Measured properties

[experimental] BaCrO3 (R-3m, 27R): unit cell = a = 5.649 Å, c = 62.705 Å
[experimental] Fe75Al20Co5 (Pm-3m, B2, quenched from 1000 C): unit cell = a = 2.887 Å
[experimental] Ba2NaNb5O15 (orthorhombic tungsten bronze, subcell, c not doubled): unit cell = c = 3.995 Å
[experimental] Si (boron-doped, 1e19 cm-3): unit cell = a = 5.429 Å
[experimental] Tl2PbGeS4 (monoclinic): unit cell = b = 9.114 Å
[experimental] Pd4Te (cubic): unit cell = a = 12.674 Å
[experimental] RhSb (MnP type (B31), Pbnm setting): unit cell = a = 6.333 Å, b = 5.952 Å, c = 3.876 Å
[experimental] NpTe (Fm-3m, NaCl type, 298 K): unit cell = a = 6.204 Å